Values from experiment

Ni76.41Al23.59 (Pm-3m, Cu3Au type) was studied experimentally, and its Curie temperature equals 69 K.